compound, source, hole mobility [cm²/(V s)]
"ZnS (F-43m, sphalerite, 673 K)", experimental, 5